- Er3Fe5O12 (garnet, K1, 4.2 K): magnetic anisotropy constant (experimental) 0.9 MJ/m³
- Mn0.50Zn0.12Fe2.38O4 (90 K): magnetic anisotropy constant (experimental) -0.0057 MJ/m³